Measured properties

- Tl (α, for Tl-Tl, 291 K): bond length (measured) 3.4076 Å
- Nb2Se3 (metal-metal chains in fully occupied metal layer, for Nb-Nb): bond length (measured) 2.97 Å
- K2Mo8O16 (Mo(1)-O(3), distorted clusters, for Mo-O): bond length (measured) 1.939 Å
- Pd3S (Ama2, shorter of two Pd-S distances, for Pd-S): bond length (measured) 2.28 Å
- Cs4O (Pna21, mean, Cs coordinated by two O, for Cs-O): bond length (measured) 2.93 Å
- EuB6 (Pm-3m, between B6 octahedra, for B-B): bond length (measured) 1.6964 Å
- InSb (F-43m, zincblende, for In-Sb): bond length (measured) 2.79 Å
- Zn (for Zn-Zn): bond length (measured) 2.68 Å
- Co (for coordination number 12, for Co-Co): bond length (measured) 2.52 Å
- BiH(PO3)4 (O-H covalent bond of the acidic hydrogen, from crystal structure, for O-H): bond length (measured) 0.97 Å
- Hg (solid, for Hg-Hg, 223 K): bond length (measured) 3.005 Å
- CoSb2 (P21/c, arsenopyrite type, for Sb-Sb, 298 K): bond length (measured) 2.82 Å
- N4S4F4 (shorter of two S-N bonds in ring, for S-N): bond length (measured) 1.54 Å
- YCl3 (C2/m, AlCl3 type, for Y-Cl): bond length (measured) 2.58 Å
- (NH4)2CrO4 (average, for Cr-O): bond length (measured) 1.658 Å
- YBa2Cu3O6 (Cu(2) site, in-plane bond, for Cu-O): bond length (measured) 1.94 Å